Laboratory data

Tl4Cu(Cu2(B18O28(OH)8))(H2O)10 by measurement -> unit cell a = 12.84 Å, b = 24.93 Å, c = 7.48 Å
Fe(OH)3 (bernalite, up to 0.25 H2O per formula unit) by measurement -> unit cell a = 7.54 Å, b = 7.56 Å, c = 7.56 Å
RbGaSnS4 (β, monoclinic) by measurement -> unit cell a = 7.25 Å, b = 12.38 Å, c = 17.57 Å
Cs2OsBr6 by measurement -> unit cell a = 10.71 Å
Th2Zn17 (R-3m, Th2Zn17 type) by measurement -> unit cell a = 9.03 Å, c = 13.2 Å
Ge2Sb2Te5 (metastable cubic) by measurement -> unit cell a = 6.03 Å
LaPO4 (monazite) by measurement -> unit cell a = 6.83 Å, b = 7.06 Å, c = 6.48 Å
YCo3FeB (P6/mmm, CeCo4B type, 298 K) by measurement -> unit cell a = 5.07 Å, c = 6.86 Å